Measured properties

Measurements on Ti0.99Mo0.01 (β, for Mo, 1211 to 1521 K) yield an activation energy of diffusion of 1.0407 eV.
By experiment, one obtains for Cu (for Cu) an activation energy of diffusion of 2.1769 eV.
Measurements on Cu3Au (effective value, partially (short-range) ordered alloy, for Au) yield an activation energy of diffusion of 1.6587 eV.
Measurements on Zr0.85Ca0.15O1.85 (Fm-3m, fluorite, tracer diffusion, for O) yield an activation energy of diffusion of 1.22 eV.
By experiment, one obtains for GaAs (source in GaAs-Ga2S3-liquid equilibrium, for S, 1023 to 1183 K) an activation energy of diffusion of 2.95 eV.
Measurements on Si (doubly negative defect component, equilibrium, for P) yield an activation energy of diffusion of 4.37 eV.
Measurements on Cr0.382Ni0.618 (fcc, for Ni, 1222 to 1633 K) yield an activation energy of diffusion of 2.1248 eV.
By experiment, one obtains for Fe (α, self-diffusion, for Fe) an activation energy of diffusion of 2.99 eV.